compound	electron mass (measured) [m_e]
Si (probably density-of-states)	1.1
PbS (1e+19 carriers per cm³, density-of-states, per valley (4 valleys), n-type, 300 K)	0.15
InSb (averaged)	0.013
PbSe (band curvature mass, one valley, transverse, 298 K)	0.05
SrTiO3 (5.3e+20 carriers per cm³, density-of-states, all ellipsoids, n-type hydrogen-reduced, 4.2 K)	4.9
Bi2Te3 (R-3m, pocket principal axis m2)	0.32
PbS (longitudinal)	0.105
ZnSe (cyclotron mass at 117 meV photon energy)	0.141
Si (density-of-states, 77 K)	1.08
GaN (F-43m, zincblende)	0.15
Te	0.08
PbSe (band curvature mass, transverse, 298 K)	0.05
In2O3	0.35
InSb (F-43m, 4.6e+13 carriers per cm³, zincblende, 4.2 K)	0.01359
Si (X minimum, transverse)	0.19
InN	0.08
Ge (light electrons (smaller of two masses))	0.082
Cd3P2 (90 K)	0.048
PbTe (density-of-states, approximate)	0.4
PbS (transverse, 77 K)	0.11
InSb (at conduction band minimum)	0.013
PbTe (band curvature mass, single valley, transverse, 298 K)	0.029
CdSe (P63mc, wurtzite, transverse)	0.12
SiC (6H, transverse)	0.48
Ge (transverse, 120 K)	0.0823
GaP (n-type, transverse)	0.25
SiC (mean value)	0.6
InP (F-43m, zincblende, band edge)	0.081
Ga0.59In0.41As (n-type, n = 1e18 to 1e19 cm-3, 300 K)	0.048
SiC (F-43m, 3C, conductivity)	0.32
InP (F-43m, zinc blende)	0.073
GaAs (F-43m, zincblende, central (k=0) conduction valley)	0.07